Experimental results

As measured, Sm (5p3/2, for Sm) is found to have a core-level binding energy of 21.3 eV. As measured, Sr (4p3/2, for Sr) is found to have a core-level binding energy of 20.2 eV. As measured, Sn (4s, for Sn) is found to have a core-level binding energy of 136.9 eV. Cu (M1 edge (3s), for Cu) was studied experimentally, and its core-level binding energy equals 122.5 eV. GaN (film, 2p3/2; as-grown surface with C and O, C 1s at 285.4 eV, for Ga) was studied experimentally, and its core-level binding energy equals 1117.6 eV. As measured, Yb (3p1/2, for Yb) is found to have a core-level binding energy of 2172 eV. As measured, Cs11O3Rb7 (3d3/2, for Rb) is found to have a core-level binding energy of 113 eV. Pb(OH)2 (4f, for Pb) was studied experimentally, and its core-level binding energy equals 138.4 eV.